According to lab measurements, Fe2O3 (2p3/2, C 1s = 285.0 eV reference, for Fe) has a core-level binding energy of 710.5 eV. According to lab measurements, V2O5 (V 2p3/2, as-received, for V) has a core-level binding energy of 517.2 eV.